| compound | refractive index, experimental |
|---|---|
| Bi2O3 (at 589 nm, α (bismite)) | 2.42 |
| Sb2O3 (at 589 nm, valentinite, along c) | 2.18 |
| Pb2(UO2)3(PO4)2(OH)4(H2O)3 (P21/m, at 589 nm, dumontite, least principal value) | 1.85 |
| GaP (zincblende, at photon energy near the band gap, 300 K) | 3.452 |
| ZrO2 (monoclinic) | 2.22 |
| SiO2 (at 589.2 nm, tridymite) | 1.4773 |
| SiO2 (at 1000 nm, quartz) | 1.53 |
| LiNbO3 (at 632.8 nm, lithium-rich, in the basal plane, 293 K) | 2.2878 |
| ZnS (P63mc, at 589 nm, wurtzite, single value listed) | 2.35 |
| FeAsO4(H2O)2 (at 589 nm, scorodite, natural crystal, Durango, Mexico, middle principal value) | 1.795 |
| Na4P2O6(H2O)10 (at 671 nm, middle principal value) | 1.4789 |
| ZnS (polycrystal, at 8000 nm, CVD, 298 K) | 2.2228 |
| RbH2PO4 (at 1000 nm, tetragonal, in the basal plane) | 1.4941 |
| Al2SiO5 (at 589 nm, orthorhombic) | 1.66 |
| BeAl2O4 (at 589 nm, chrysoberyl, alexandrite, trace Cr, Burma, greatest principal value) | 1.755 |
| NaCaB5O6(OH)6(H2O)5 (at 589 nm, ulexite, single value listed for anisotropic crystal) | 1.5 |
| LiYF4 (n_infinity, electronic long-wavelength limit, along c) | 1.469 |
| CaAl12O19 (at 589 nm, hexagonal, in the basal plane) | 1.763 |
| Ca0.82Ce0.24Nb0.90Ta0.62Ti0.50O6 (Pnma, at 589 nm, vigezzite, least principal value) | 2.14 |
| HgTe (at 589 nm) | 3.9 |
| CaSiO3 (at 589 nm, wollastonite, greatest principal value) | 1.635 |
| KLa(SO4)2(H2O) (P21/c, at 488 nm, middle principal value, 298 K) | 1.59 |
| SrTiO3 (at 488 nm) | 2.489 |
| NaAlSi3O8 (at 589 nm, biaxial negative form, greatest principal value) | 1.529 |